Values from experiment

| composition | Néel temperature [K], measured |
|---|---|
| LuNiO3 (perovskite) | 130 |
| La2CuO4 (oxygen stoichiometric) | 310 |
| TbCrO3 (N3, lowest transition) | 3.05 |
| La0.33333Sr0.66667FeO3 (perovskite, first-order, simultaneous with charge order) | 207 |
| Cr2S3 | 120 |
| La5Re3FeO16 (pillared perovskite, antiferromagnetic stacking of ferrimagnetic planes) | 155 |
| CePt2Sn2 | 0.88 |
| Y3Ni13B2 | 68 |
| NaFeF4 (powder) | 111.5 |
| Pr0.6Ca0.4MnO3 (approximate, zero field) | 170 |
| MnGe (P213, B20, helical magnetic order) | 170 |
| Ba2CoGe2O7 (P-421m, approximate) | 7 |
| Tb0.037Y0.963 (from minimum in inverse susceptibility) | 19 |
| PrBa2Cu3O6 (Pr sublattice, Gd-doped sample) | 7.5 |
| Mn3Ge (P63/mmc, hexagonal DO19) | 365 |
| BaNi2(PO4)2 | 23.5 |
| RbVI3 (interchain ordering) | 25 |
| CaCu3Ti4O12 (AA'3B4O12 ordered perovskite, approximate, G-type order of Cu2+) | 25 |
| Cs2CuCl4 (tetragonal, in 0.01 T field perpendicular to c) | 8.96 |
| BiFeO3 (rhombohedrally distorted perovskite, approximate) | 653 |
| Pr2B5 (P21/c) | 15.1 |
| EuTe | 9.81 |
| LaFeAsO0.49H0.51 (approximate onset of magnetic volume fraction) | 90 |
| UPt2Si2 | 35 |
| U(Pt0.95Pd0.05)3 (polycrystal, spin density wave type order) | 5.8 |
| FeS (P-62c, troilite) | 590 |
| Mn3ZnN (polycrystal, antiperovskite, antiferromagnetic-paramagnetic transition) | 185 |
| DyCo2B2 | 9.3 |
| CaFe2As2 (on heating, simultaneous with structural transition) | 173.5 |
| CePd2Si2 (I4/mmm, ThCr2Si2 type, approximate) | 10 |
| YVO3 (distorted perovskite, V sublattice, onset of weak ferromagnetism) | 110 |
| La2CuO4 (orthorhombic) | 325 |